Measured properties

PrBr3 (Y(OH)3 type) by measurement -> melting point 966 K
Na by measurement -> melting point 372 K